[measured] SiO2 (amorphous, fused silica, electrically fused quartz, Type I): Knoop hardness = 580 kgf/mm²
[measured] ZnS (F-43m, zincblende): Knoop hardness = 153 kgf/mm²
[measured] MgAl2O4 (Fd-3m, ceramic, spinel): Knoop hardness = 1150 kgf/mm²
[measured] B4C (ceramic, 0.1 kgf load): Knoop hardness = 2800 kgf/mm²
[measured] ThO2 (cubic): Knoop hardness = 1000 kgf/mm²
[measured] CuBr: Knoop hardness = 21 kgf/mm²
[measured] GaSe (hexagonal, layered): Knoop hardness = 7.8 kgf/mm²
[measured] InP (F-43m, zinc-blende): Knoop hardness = 540 kgf/mm²
[measured] SiC (polycrystal, CVD material, 950 g load, 1070 K): Knoop hardness = 790 kgf/mm²
[measured] SrF2: Knoop hardness = 130 kgf/mm²
[measured] SiO2 (quartz, approximate value): Knoop hardness = 1000 kgf/mm²
[measured] Au (film, electroplated 10 um film, 2 gf load, annealed 30,000 s at 350 C to release hydrogen, some residual bubbles): Knoop hardness = 66 kgf/mm²
[measured] B4C (polycrystal, 100 g load, uncompacted, random orientation): Knoop hardness = 2620 kgf/mm²
[measured] CsBr (200 g load): Knoop hardness = 20 kgf/mm²
[measured] NbC (cubic, 293 K): Knoop hardness = 2300 kgf/mm²
[measured] MgO: Knoop hardness = 910 kgf/mm²
[measured] BeO (P63mc, bromellite): Knoop hardness = 1250 kgf/mm²
[measured] Ta8ZrC9 (100 g load, 298 K): Knoop hardness = 1210 kgf/mm²
[measured] Al2O3 (R-3c, α, sapphire, in the basal plane): Knoop hardness = 2200 kgf/mm²
[measured] SiO2 (0.5 kg load): Knoop hardness = 741 kgf/mm²
[measured] TiN (ceramic, 100 g load, 298 K): Knoop hardness = 1770 kgf/mm²
[measured] TaB2 (hexagonal): Knoop hardness = 2600 kgf/mm²
[measured] Mo2C ((10-12) face, 100 g load, long diagonal 45 deg to a1, as-grown, 298 K): Knoop hardness = 1420 kgf/mm²
[measured] TaN: Knoop hardness = 1300 kgf/mm²
[measured] Fe3Al2(SiO4)3 (garnet): Knoop hardness = 1360 kgf/mm²
[measured] BaF2: Knoop hardness = 65 kgf/mm²
[measured] KCl (200 g load): Knoop hardness = 9.3 kgf/mm²
[measured] ZnS (polycrystal, CVD, treated at high temperature and pressure, 50 g load): Knoop hardness = 160 kgf/mm²
[measured] LiGd(MoO4)2 (I41/a, scheelite): Knoop hardness = 700 kgf/mm²
[measured] Al23O27N5 (ceramic, AlON): Knoop hardness = 1850 kgf/mm²
[measured] Dy2O3 (cubic): Knoop hardness = 700 kgf/mm²
[measured] V (Im-3m, (001) face, bcc, along [100]): Knoop hardness = 103 kgf/mm²